Values from experiment

compound & method & core-level binding energy [eV] \\
\hline
K3Cr(OH)6Mo6O18(H2O)7 (2p3/2, C 1s = 285.0 eV reference, for K) & experiment & 293 \\
Ag2SO4 (3d5/2, for Ag) & experiment & 368.1 \\
PdO (O 1s, average of database entries, for O) & experiment & 529.4 \\
Co3O4 (film, O 1s, main oxide component, for O) & experiment & 529.8 \\
Mg3Bi2 (2s, relative to Fermi level, for Mg) & experiment & 89.6 \\
As (3d5/2, for As) & experiment & 41.65 \\
Sc (2s, for Sc) & experiment & 500 \\
AlAs ((100) face, 2p, relative to valence band maximum, for Al) & experiment & 72.7 \\
Pd (N1 (4s), for Pd) & experiment & 86 \\
SbF3 (3d5/2, for Sb) & experiment & 531.9 \\
Cs (O3, for Cs) & experiment & 12 \\
BiOCl (powder, 2p3/2, for Cl) & experiment & 197.8 \\
Fe (3p, for Fe) & experiment & 52.9 \\
Mg (2p, metallic component at Mg alloy surface, for Mg) & experiment & 49.2 \\
HoSb (Fm-3m, NaCl type, 4f, 4L final state, shoulder, vs Fermi level, for Ho) & experiment & 10 \\
TiO2 (P42/mnm, powder, rutile, O 1s, lattice oxygen, natural rutile with Fe and V impurities, for O) & experiment & 529.77 \\